compound, source, birefringence
"Cs2Fe(SeO4)2(H2O)6 (at 589 nm, monoclinic Tutton's salt)", experimental, 0.011
"TiO2 (I41/amd, at 589 nm, anatase, maximum birefringence)", experimental, 0.061
"FeCO3 (at 589 nm, siderite)", experimental, 0.24
"Al2SiO5 (at 589 nm, sillimanite, maximum birefringence)", experimental, 0.021
"Mn3O4 (at 589 nm, hausmannite)", experimental, 0.31
"Cu3(CO3)2(OH)2 (at 589 nm, azurite)", experimental, 0.11
"BeAl2O4 (Pnma, at 589 nm, chrysoberyl)", experimental, 0.009
"Na3K(AlSiO4)4 (at 589 nm, nepheline)", experimental, 0.004
"Hg2Cl2 (at 589 nm, calomel)", experimental, 0.68
"ZrO2 (P21/c, at 589 nm, baddeleyite)", experimental, 0.07
"Be3Al2Si6O18 (at 589 nm, beryl, red gem)", experimental, 0.008
"LiIO3 (α, approximate, no - ne)", experimental, 0.15
"CaAl2Si7O18(H2O)6 (at 589 nm, heulandite)", experimental, 0.005
Mg4(Si6O15)(OH)2(H2O)6 (sepiolite), experimental, 0.01
"MgSO4(H2O) (kieserite, n_gamma - n_alpha, no detectable change up to about 40 deg below decomposition)", experimental, 0.064
"BaB2O4 (R3c, β, approximate)", experimental, 0.11